Measurements on BiFeO3 (perovskite, approximate value) yield a ferroelectric Curie temperature of 835 °C. By experiment, one obtains for KNbO3 (perovskite, cubic-tetragonal transition, first order) a ferroelectric Curie temperature of 435 °C. Measurements on PbZr0.52Ti0.48O3 (ceramic, sintered in air) yield a ferroelectric Curie temperature of 392 °C. Measurements on Pb(Zr0.42Ti0.58)0.92(Ni0.3333Sb0.6667)0.08O3 (ceramic) yield a ferroelectric Curie temperature of 268 °C. By experiment, one obtains for Ba0.95Ce0.05Ti0.9875O3 (ceramic, conventionally sintered, Pechini-derived powder) a ferroelectric Curie temperature of 25 °C. By experiment, one obtains for (K0.4Na0.6Nb0.96Sb0.04O3)0.96(Bi0.5K0.5Zr0.9Hf0.1O3)0.04 (ceramic) a ferroelectric Curie temperature of 258 °C. By experiment, one obtains for Bi0.5Na0.35K0.1Li0.05TiO3 (ceramic) a ferroelectric Curie temperature of 350 °C. By experiment, one obtains for Pb2BiNbO6 a ferroelectric Curie temperature of 475 °C. Measurements on Sr2Ta2O7 yield a ferroelectric Curie temperature of -107 °C. By experiment, one obtains for LiNbO3 (stoichiometric) a ferroelectric Curie temperature of 1210 °C. By experiment, one obtains for LiNbO3 (approximate value) a ferroelectric Curie temperature of 1200 °C. Measurements on Pb(Sc0.5Ta0.5)O3 (film, sputtered 1.5 um film, listed for 4 V/um bias) yield a ferroelectric Curie temperature of 6 °C. By experiment, one obtains for CaBi5Ti4FeO18 (approximate) a ferroelectric Curie temperature of 770 °C. By experiment, one obtains for PbBi5Ti4FeO18 (layer-structure oxide, approximate; ferroelectricity marked uncertain) a ferroelectric Curie temperature of 550 °C. By experiment, one obtains for LiNbO3 (congruent composition, 48.38-48.45 mol% Li2O, approximate) a ferroelectric Curie temperature of 1140 °C. Measurements on Bi0.43Pb0.57Sc0.43Ti0.57O3 yield a ferroelectric Curie temperature of 402 °C.